Reported measurements

When KO2 (I4/mmm, CaC2 type, per O2- superoxide anion, room-temperature phase, for O) is measured, the effective paramagnetic moment is 2.01 μB.

When Cs2NaCeCl6 (for Ce, 3.2 to 27 K) is measured, the effective paramagnetic moment is 1.28 μB.

When CrF3 (Curie-Weiss region above about -100 C, for Cr) is measured, the effective paramagnetic moment is 3.85 μB.

Researchers measured Li0.03Mn0.97Se (Fm-3m, NaCl type, for Mn) and found that its effective paramagnetic moment is 5.65 μB.

Researchers measured Fe (Curie-Weiss fit above Tc, for Fe) and found that its effective paramagnetic moment is 3.13 μB.

Researchers measured URhGe (for U) and found that its effective paramagnetic moment is 1.74 μB.

When Gd4Rh3 (for Gd) is measured, the effective paramagnetic moment is 7.92 μB.

Researchers measured Yb (fcc, no local 4f moment, for Yb) and found that its effective paramagnetic moment is 0.4 μB.

Researchers measured GdPd2Si2 (I4/mmm, ThCr2Si2 type, for Gd) and found that its effective paramagnetic moment is 8.1 μB.

Researchers measured HoGa2 (P6/mmm, AlB2 type, for Ho) and found that its effective paramagnetic moment is 11.03 μB.

When Nd2(SO4)3(H2O)8 (for Nd, 300 K) is measured, the effective paramagnetic moment is 3.5 μB.

Researchers measured U2Ga3 (U2Ga3 type, for U) and found that its effective paramagnetic moment is 3.1 μB.

Researchers measured TmNi2Si2 (for Tm) and found that its effective paramagnetic moment is 7.64 μB.

When FeCl3 (for Fe) is measured, the effective paramagnetic moment is 5.6 μB.

Researchers measured GdNi5 (Haucke phase, for Gd) and found that its effective paramagnetic moment is 7.87 μB.

Researchers measured Tb2O2SO4 (powder, Curie-Weiss fit below 40 K, for Tb) and found that its effective paramagnetic moment is 8 μB.

Researchers measured CuCl2 (for Cu, 300 K) and found that its effective paramagnetic moment is 1.75 μB.

Researchers measured La0.952Mn0.952O3 (R-3c, rhombohedral perovskite, for Mn) and found that its effective paramagnetic moment is 6.1 μB.

Researchers measured YbAu (Pm-3m, CsCl type, from linear reciprocal susceptibility above about 60 K; anomalous, matches no Yb configuration, for Yb) and found that its effective paramagnetic moment is 0.81 μB.

Researchers measured CsNiBr3 (from Curie-Weiss law, for Ni) and found that its effective paramagnetic moment is 3.42 μB.

Researchers measured CePd2Sn2 (for Ce) and found that its effective paramagnetic moment is 2.5 μB.

Researchers measured MnIn2S3Se (Fd-3m, spinel, for Mn) and found that its effective paramagnetic moment is 5.68 μB.

When CoGa0.5Al1.5O4 (Fd-3m, spinel, quenched from 1073 K, for Co) is measured, the effective paramagnetic moment is 4.69 μB.

Researchers measured TbNi2B2C (powder, for Tb) and found that its effective paramagnetic moment is 9.8 μB.